Reported measurements

Experiment gives CeCO3F (bastnaesite, natural mineral, Ce partly replaced by other rare earths) a density of 4.99 g/cm³.
Experiment gives Al3(OH)3(PO4)2(H2O)5 (wavellite, specific gravity of natural mineral) a density of 2.32 g/cm³.
Experiments find that Na2HPO4(H2O)12 (approximate value) has a density of 1.5 g/cm³.
Experiment gives AgSbS2 (miargyrite) a density of 5.2 g/cm³.